{"formula": "HgS (synthetic crystal, in the basal plane, 300 K)", "source": "experimental", "static permittivity": 18.2}
{"formula": "ZnTe", "source": "experimental", "static permittivity": 9.92}
{"formula": "La0.9Nd0.1NbO4 (ceramic, sintered at 1250 C)", "source": "experimental", "static permittivity": 20}
{"formula": "Li2SO4(H2O) (tensor component eps33, along c, 298 K)", "source": "experimental", "static permittivity": 6.5}
{"formula": "MnO (298 K)", "source": "experimental", "static permittivity": 18.8}
{"formula": "Al2O3 (ceramic, about 99.5% purity)", "source": "experimental", "static permittivity": 9.9}
{"formula": "LiYbW2O8 (ceramic, at microwave frequency)", "source": "experimental", "static permittivity": 19.7}
{"formula": "BaEu2Ti4O12 (ceramic, at 1 MHz)", "source": "experimental", "static permittivity": 76}
{"formula": "SiO2 (amorphous, at 100 Hz, 298 K)", "source": "experimental", "static permittivity": 3.78}
{"formula": "Al2O3 (film)", "source": "experimental", "static permittivity": 7.9}
{"formula": "SiO2 (amorphous, quartz glass)", "source": "experimental", "static permittivity": 3.78}
{"formula": "AlN (ceramic, at MHz frequencies)", "source": "experimental", "static permittivity": 8.9}
{"formula": "BaLa4Ti4O15 (ceramic, textured ceramic, microwave frequency)", "source": "experimental", "static permittivity": 53}
{"formula": "KH2PO4 (low-temperature value from linear fit of data 15 mK to 7 K, extrapolated to 0 K, 0 K)", "source": "experimental", "static permittivity": 4.9}
{"formula": "GaAs", "source": "experimental", "static permittivity": 12.6}
{"formula": "Ca4MgTa2TiO12 (ceramic, at 4.7 GHz)", "source": "experimental", "static permittivity": 31}